CuSO4 (298 K) by measurement -> standard entropy 107.6 J/(mol K)